Laboratory data

formula	elastic constant C12 (experimental) [GPa]
InAs (F-43m, zincblende)	45.4
Ti0.728Nb0.233Zr0.019Ta0.007O0.013 (Im-3m, β (bcc))	106.5
Fe (fcc, 1428 K)	122
YBa2Cu3O7 (oxygen content 7-x)	132
CdSe (hexagonal, constant electric field)	45.2
Mo (cubic, 298 K)	176
Ni (298 K)	157.1
CaWO4 (tetragonal, 293 K)	55.4
Cu (fcc)	122.1
Ho (P63/mmc, α, hcp, adiabatic, 300 K)	26
RbI (cubic, 260 K)	3.68
Ge (diamond cubic, n-type, 45 ohm cm, 298 K)	48.3
Bi (trigonal, 293 K)	24.7
HgTe	40.8
Cd (hexagonal)	40.4
NaI (300 K)	9.12
NaI (Fm-3m, rocksalt)	9
ZnTe (cubic)	40.9
NaClO3 (298 K)	14.2
Si	63.98
Pb5(SiO4)(VO4)2 (hexagonal, 293 K)	25
InAs (77 K)	50.25
GaAs (F-43m, zincblende)	54.7
InSb (77.6 K)	37.53
(Fe0.52Ca0.01Mn0.46)3Al2Si3O12 (garnet)	111.2
Pb (adiabatic, 293 K)	40.9
RbBr (220 K)	4.73
KNO3 (293 K)	13.4
PbTe (cubic, 298 K)	7
MgAl2O4 (Fd-3m, spinel, adiabatic, natural crystal before heat treatment, 298 K)	168.9
PbSe (Fm-3m, rock salt, 77.4 K)	19.7
TlBr (450 K)	12.83